Laboratory data

Task: give the experimental result for Te (293 K).
Answer: elastic constant C13 27.5 GPa

Q: What elastic constant C13 has been measured for SiO2 (quartz, constant electric field)?
A: 11.91 GPa.

Q: What elastic constant C13 has been measured for Mg (P63/mmc, hcp, 160 K)?
A: 21.63 GPa.

Task: give the experimental result for Er (P63/mmc, hcp).
Answer: elastic constant C13 22.6 GPa